Experimental results

According to lab measurements, LaGe2 (I41/amd, α-ThSi2 type) has a unit cell of a = 4.321 Å, c = 14.209 Å.
In the laboratory, Ni(NH3)6I2 (K2PtCl6 type) shows a unit cell of a = 10.88 Å.